Laboratory data

Measurements on Cu (interdiffusion, dilute limit, for In, 949 to 1119 K) yield an activation energy of diffusion of 189 kJ/mol.
By experiment, one obtains for Al (chemical interdiffusion, 0-0.2 at% Cu, for Cu, 778 to 908 K) an activation energy of diffusion of 130 kJ/mol.